Experiments find that CsNH2 has a melting point of 261 °C. Experiments find that Rb (bcc) has a melting point of 39.31 °C. Experiments find that InP (F-43m, zincblende) has a melting point of 1058 °C. Experiment gives CuTi2 (incongruent, peritectic) a melting point of 990 °C. Experiments find that ZrCl4 (sublimes at 1 atm) has a melting point of 437 °C. Experiment gives Ba3Sn0.87Bi2.13Se8 (orthorhombic) a melting point of 857 °C. Experiment gives Cu3AsS3 (I-43m, cubic) a melting point of 640 °C. Experiments find that Mo0.324W0.676 has a melting point of 3075 °C.